According to lab measurements, SrO (Fm-3m, rock salt, 300 K) has a zone-centre LO phonon of 14 THz.